compound, source, static permittivity
"Al2O3 (ceramic, 298 K)", experimental, 10
"NaNbO3 (small alternating voltage, along c, 298 K)", experimental, 670
"Ba1.8Sr1.2ZnNb2O9 (ceramic, perovskite, microwave frequency)", experimental, 46
"GaPO4 (constant stress, along a)", experimental, 6.1